{"formula": "Y3Co0.40Fe4.20Si0.40O12 (Ia-3d, garnet, extrapolated to infinite field and 0 K, 0 K)", "source": "lab-measured", "saturation moment per atom [μB]": 0.152}
{"formula": "GdZn (4.2 K)", "source": "lab-measured", "saturation moment per atom [μB]": 3.65}
{"formula": "Fe (bcc, from saturation magnetisation)", "source": "lab-measured", "saturation moment per atom [μB]": 2.22}
{"formula": "MgFe2O4 (Fd-3m, spinel, inversion parameter 0.45, depends on heat treatment)", "source": "lab-measured", "saturation moment per atom [μB]": 0.157}
{"formula": "Lu2Fe17N2.7 (P63/mmc, Th2Ni17 type, 4.2 K)", "source": "lab-measured", "saturation moment per atom [μB]": 1.77}
{"formula": "GdCo5 (P6/mmm, CaCu5 type)", "source": "lab-measured", "saturation moment per atom [μB]": 0.233}
{"formula": "CrO2 (0 K)", "source": "lab-measured", "saturation moment per atom [μB]": 0.677}
{"formula": "Fe3O4 (Fd-3m, inverse spinel (magnetite), 0 K)", "source": "lab-measured", "saturation moment per atom [μB]": 0.581}
{"formula": "ZrZn2 (saturation)", "source": "lab-measured", "saturation moment per atom [μB]": 0.06}
{"formula": "Dy", "source": "lab-measured", "saturation moment per atom [μB]": 10.3}
{"formula": "Cu0.5Co0.5Fe1.97Gd0.03O4 (powder, spinel, room-temperature value, 298 K)", "source": "lab-measured", "saturation moment per atom [μB]": 0.32418}
{"formula": "Ni0.8Zn0.2Fe2O4 (spinel)", "source": "lab-measured", "saturation moment per atom [μB]": 0.5}